composition & method & extinction coefficient \\
\hline
Fe2O3 (at 525 nm, α) & experiment & 0.83 \\
GaSb (at 1550 nm) & experiment & 0.0867 \\
Si (at 475 nm) & experiment & 0.11 \\
Rb (film, at 253.6 nm) & experiment & 0.056 \\
Ag (film, at 546 nm) & experiment & 3.14 \\
Al (at 560 nm, 273 K) & experiment & 6.85 \\
Si (at 530 nm, 300 K) & experiment & 0.038 \\
Si (at 250 nm) & experiment & 3.632 \\